Measurements on B2O3 (amorphous, glass) yield a shear modulus of 6.7 GPa.
Measurements on Nb2AlC (211 MAX phase) yield a shear modulus of 117 GPa.
By experiment, one obtains for KAlSi3O8 (microcline, isotropic aggregate, 298 K) a shear modulus of 28.1 GPa.
Measurements on Co yield a shear modulus of 75 GPa.